Measured properties

| composition | melting point [°C], experimental |
|---|---|
| K2FeCl4 | 399 |